{"formula": "Tm2O3 (791 K)", "source": "experimental", "bulk modulus [GPa]": 123}
{"formula": "Re (hexagonal)", "source": "experimental", "bulk modulus [GPa]": 370}
{"formula": "TiO2 (tetragonal, Reuss value from single-crystal elastic constants, 293 K)", "source": "experimental", "bulk modulus [GPa]": 210.6}
{"formula": "Ba (300 K)", "source": "experimental", "bulk modulus [GPa]": 10.3}
{"formula": "Al2Y", "source": "experimental", "bulk modulus [GPa]": 80}
{"formula": "Pd", "source": "experimental", "bulk modulus [GPa]": 193}
{"formula": "K3C60 (cubic, 300 K)", "source": "experimental", "bulk modulus [GPa]": 28}
{"formula": "MgO (Fm-3m, rock salt, adiabatic, from single-crystal constants, 298 K)", "source": "experimental", "bulk modulus [GPa]": 162.6}
{"formula": "MgSiO3 (low-pressure clinoenstatite, isothermal, 300 K)", "source": "experimental", "bulk modulus [GPa]": 108.5}
{"formula": "NaCl (isothermal, 550 K)", "source": "experimental", "bulk modulus [GPa]": 19.786}
{"formula": "Ge (isotropic aggregate from single-crystal data)", "source": "experimental", "bulk modulus [GPa]": 76}
{"formula": "ScH3 (hcp, pressure derivative 2.6)", "source": "experimental", "bulk modulus [GPa]": 103}